Experimental results

- Zr (polycrystal, for U, 1173 to 1338 K): activation energy of diffusion (measured) 128 kJ/mol
- Mg (lattice self-diffusion, for Mg): activation energy of diffusion (measured) 135 kJ/mol
- Fe (Fm-3m, γ (fcc), for N): activation energy of diffusion (measured) 168 kJ/mol
- Zn (for Cd, along c, 498 to 689 K): activation energy of diffusion (measured) 86 kJ/mol
- Na (bcc, second term of two-exponential fit, for Na): activation energy of diffusion (measured) 48 kJ/mol
- FeO (wustite, nonstoichiometric, H2O/H2 pressure ratio 4.0, for O, 973 to 1423 K): activation energy of diffusion (measured) 218 kJ/mol
- Al2O3 (volume diffusion, extrinsic, for Cr): activation energy of diffusion (measured) 306 kJ/mol
- Al0.6Zn0.4 (polycrystal, for Zn, 632 to 714 K): activation energy of diffusion (measured) 101 kJ/mol
- V0.015Zr0.985 (polycrystal, for Zr, 1166 to 1480 K): activation energy of diffusion (measured) 117 kJ/mol
- SiO2 (amorphous, representative literature value, for Si): activation energy of diffusion (measured) 580 kJ/mol
- Fe (γ, for Mn): activation energy of diffusion (measured) 276 kJ/mol
- SiO2 (amorphous, molecular hydrogen diffusing, for H2): activation energy of diffusion (measured) 43 kJ/mol